Reported measurements

Measurements on Ti (dilute, for Nb, 1673 to 1923 K) yield an activation energy of diffusion of 2.48 eV.

Measurements on GaAs (for Cr, 700 to 1250 K) yield an activation energy of diffusion of 3.4 eV.

By experiment, one obtains for InSb (for Li) an activation energy of diffusion of 0.28 eV.

By experiment, one obtains for Au (for Au) an activation energy of diffusion of 1.9514 eV.

Measurements on Sn (for Sn, along c) yield an activation energy of diffusion of 1.11 eV.

Measurements on SiC (for Al, 2073 to 2523 K) yield an activation energy of diffusion of 4.9 eV.

By experiment, one obtains for Fe (bcc, for C) an activation energy of diffusion of 0.907 eV.

Measurements on Nb (α phase (H in solid solution), for H, 233 to 833 K) yield an activation energy of diffusion of 0.109 eV.

By experiment, one obtains for NiCr2O4 (Fd-3m, spinel, 51Cr tracer, for Cr) an activation energy of diffusion of 3.15 eV.

By experiment, one obtains for Hg0.8Cd0.2Te (fast component, independent of Hg pressure, for Cd, 623 to 773 K) an activation energy of diffusion of 1.7 eV.

Measurements on RbI (intermediate-temperature region, for Kr, 454 to 610 K) yield an activation energy of diffusion of 1.41 eV.

Measurements on Fe (Im-3m, α (bcc), paramagnetic, for Fe) yield an activation energy of diffusion of 2.5 eV.

By experiment, one obtains for PbSe (undoped, for Pb) an activation energy of diffusion of 0.83 eV.

By experiment, one obtains for Si0.99Ge0.01 (film, relaxed MBE layer, for B, 1073 to 1198 K) an activation energy of diffusion of 3.13 eV.

Measurements on Pt (for Pt, 1523 to 1998 K) yield an activation energy of diffusion of 2.96 eV.

By experiment, one obtains for Ni (self-diffusion, for Ni) an activation energy of diffusion of 2.8916 eV.

By experiment, one obtains for GaAs (n-type, Sn-doped 5e17 cm-3, for Mn, 1223 to 1373 K) an activation energy of diffusion of 2.25 eV.

By experiment, one obtains for Si (interstitial Ag, dislocation-free Si, for Ag) an activation energy of diffusion of 1.15 eV.

Measurements on GaAs (for Li, 700 to 1250 K) yield an activation energy of diffusion of 0.999 eV.

Measurements on TiAl (P4/mmm, L1_0, for Al) yield an activation energy of diffusion of 3.71 eV.

By experiment, one obtains for Si (effective diffusivity, rapid thermal processing, spin-on doped oxide source, for As) an activation energy of diffusion of 4.6 eV.

By experiment, one obtains for CdS (for Cu) an activation energy of diffusion of 0.77 eV.

By experiment, one obtains for Fe (bcc, for C) an activation energy of diffusion of 0.78489 eV.

By experiment, one obtains for Fe (bcc, for H) an activation energy of diffusion of 0.08 eV.

Measurements on Ge (for Sb) yield an activation energy of diffusion of 2.35 eV.

Measurements on GaAs (for Cd) yield an activation energy of diffusion of 2.4 eV.

Measurements on CoO (in air, pO2 = 0.21 atm, undoped, for O) yield an activation energy of diffusion of 4.1 eV.

By experiment, one obtains for Ge (for Ge, 1003 to 1203 K) an activation energy of diffusion of 3.15 eV.

Measurements on Si (for Sb) yield an activation energy of diffusion of 3.7 eV.

By experiment, one obtains for Si (intrinsic doping, inert N2 ambient, for P, 1223 to 1523 K) an activation energy of diffusion of 3.69 eV.

By experiment, one obtains for SrMnO2.54 (cubic, oxygen-deficient SrMnO3-y, start composition O2.54-2.57, chemical diffusion during reoxidation, for O, 493 to 773 K) an activation energy of diffusion of 0.35 eV.

By experiment, one obtains for CdTe (for Cd, 783 to 1193 K) an activation energy of diffusion of 2.4 eV.